Values from experiment

composition	Young's modulus (measured) [GPa]
Si3N4 (β)	380
TiC (derived from single-crystal elastic compliances, along [111])	429.2
Gd (293 K)	56.1
SiO2 (quartz, isotropic mean value for mineral)	96.4
Nb (Im-3m, polycrystal, bcc, machined rod, 0.35 wt% Ta, 293 K)	105
Rh (low reliability, 293 K)	379
ZnS (polycrystal, CVD standard grade, mixed cubic and hexagonal)	74
AlN (whisker, along whisker axis)	335
Pb(Mg0.2233Nb0.4467Ti0.33)O3 (1/s11 at constant field, perpendicular to poling axis)	14.5
Si (polycrystal, isotropic aggregate, averaged from measured single-crystal elastic constants, 300 K)	162.9
Ti3AlC2 (ceramic)	288
Au (Fm-3m, fcc, guide value, depends on purity and microstructure)	74.5
ZnS (polycrystal, vapor deposited, 773 K)	45
Dy (P63/mmc, hcp)	64.4
NaCl	44.1
Nb2O5 (film, dual ion beam sputtered)	125
SiC (ceramic, sintered, 773 K)	404
Fe88B12 (amorphous, 293 K)	137
Bi (rhombohedral)	33
NbB2 (ceramic, 97.7% dense, spark plasma sintered)	539
Al2O3 (approximate, fully dense, isotropic, 293 K)	414
SiO2 (amorphous, substrate, approximate)	73
Hf (293 K)	141
Sm0.75Y0.25S (Fm-3m, NaCl type, along [110])	45.28